compound, source, static permittivity
"MgO (Fm-3m, periclase, at 100 Hz-100 MHz, 298 K)", experimental, 9.65
"La2CoTiO6 (ceramic, at microwave frequency)", experimental, 23
"Ba3MgTa2O9 (ceramic, complex perovskite, at 10 GHz)", experimental, 25
"ZnGeP2 (I-42d, chalcopyrite, at 10 to 70 MHz, along a)", experimental, 15
"Al2O3 (ceramic, 99.5% alumina, microwave substrate)", experimental, 10.1
"Pb0.25Ca0.75(Mg0.3333Nb0.6667)0.75Ti0.25O3 (ceramic, at microwave frequency)", experimental, 60
"MgCo2(VO4)2 (ceramic, microwave frequency, sintered at 900 C)", experimental, 9.5
"CaSO4(H2O)2 (gypsum, along a)", experimental, 5.1